In2O3 (undoped, vapour-grown, n = 1.2-1.5e19 cm-3, Hall, 298 K) | lab-measured | electron mobility 110 cm²/(V s)
InP (undoped, n = 5e16 to 1e17 per cm3) | lab-measured | electron mobility 3700 cm²/(V s)
GaAs (semi-insulating, undoped, Hall, 296 K) | lab-measured | electron mobility 4500 cm²/(V s)
GaN (P63mc, film, 2e+19 carriers per cm³, wurtzite, unintentionally doped n-type, poor-quality epitaxial film on gamma-Al2O3/Si(001), Hall, 298 K) | lab-measured | electron mobility 17 cm²/(V s)
Mg2Si0.5Sn0.5 (polycrystal, 1.9e+20 carriers per cm³, n-type, Sb-doped, Mg excess, 298 K) | lab-measured | electron mobility 47.5 cm²/(V s)
InP (F-43m, zincblende, donor density about 1e15 cm-3, 77 K) | lab-measured | electron mobility 60000 cm²/(V s)
Fe3O4 (film, 1.1e+22 carriers per cm³, effective, 40 nm patterned epitaxial film, slope at 30 T, Hall, 285 K) | lab-measured | electron mobility 0.065 cm²/(V s)
C (film, diamond, CVD diamond, 293 K) | lab-measured | electron mobility 1800 cm²/(V s)
Ba7.98Ga15.80Cu0.018Sn30.10 (I-43m, 3.1e+19 carriers per cm³, type-VIII clathrate, n-type, Hall, 300 K) | lab-measured | electron mobility 45.2 cm²/(V s)
Si (Fd-3m, diamond cubic, typical maximum observed value, 300 K) | lab-measured | electron mobility 1360 cm²/(V s)
GaAs (intrinsic, nominal value, 298 K) | lab-measured | electron mobility 8500 cm²/(V s)
Ga2O3 (C2/m, 8.9e+17 carriers per cm³, β, optical mobility from plasma broadening, taking m*=0.28; n-type, unintentionally doped, along c*) | lab-measured | electron mobility 37 cm²/(V s)
Ge (low-field) | lab-measured | electron mobility 3900 cm²/(V s)
In2O3 (film, 3.2e+21 carriers per cm³, F-doped, ion plated, Hall) | lab-measured | electron mobility 11 cm²/(V s)
ZnO (film, 4.7e+20 carriers per cm³, Al-doped 3 wt%, annealed in H2 at 400 C) | lab-measured | electron mobility 1.47 cm²/(V s)
TiO2 (P42/mnm, rutile, slightly oxygen-deficient, 300 K) | lab-measured | electron mobility 0.1 cm²/(V s)
Te (trigonal, 300 K) | lab-measured | electron mobility 1700 cm²/(V s)
Fe3O4 (spinel, approximate value, carrier sign not stated explicitly, Hall, 298 K) | lab-measured | electron mobility 0.5 cm²/(V s)
Hg0.82Cd0.18Se (film, 1.6e+16 carriers per cm³, n-type, as-grown epitaxial layer on GaSb, Hall, 80 K) | lab-measured | electron mobility 130000 cm²/(V s)
In0.5Ga0.5P | lab-measured | electron mobility 3300 cm²/(V s)
InP (F-43m, film, 3e+14 carriers per cm³, zincblende, high-purity homoepitaxial, 77 K) | lab-measured | electron mobility 44000 cm²/(V s)
AgBr (drift, 298 K) | lab-measured | electron mobility 60 cm²/(V s)
In (drift) | lab-measured | electron mobility 6 cm²/(V s)
GaAs (9e+14 carriers per cm³, undoped, vapor-phase epitaxy, 300 K) | lab-measured | electron mobility 7050 cm²/(V s)
MnO (Hall, 1216 K) | lab-measured | electron mobility 10 cm²/(V s)
Cd2SnO4 (film, magnetron sputtered, carriers above 1e20 cm-3) | lab-measured | electron mobility 35 cm²/(V s)
SnO2 (film, 1.6e+19 carriers per cm³, sputtered in 4% O2/Ar, Hall) | lab-measured | electron mobility 9.3 cm²/(V s)
Bi2Te3 (film, 9.5e+20 carriers per cm³, sputtered layered-structure film, 298 K) | lab-measured | electron mobility 12.1 cm²/(V s)
AgI (sphalerite, 298 K) | lab-measured | electron mobility 30 cm²/(V s)
Si (intrinsic (lattice) mobility, Hall, 298 K) | lab-measured | electron mobility 1560 cm²/(V s)
CdTe (F-43m, zincblende, high-purity, 300 K) | lab-measured | electron mobility 1050 cm²/(V s)
GaN (P63mc, film, 1e+16 carriers per cm³, wurtzite, n-type, undoped, grown on buffer layer, Hall, 298 K) | lab-measured | electron mobility 600 cm²/(V s)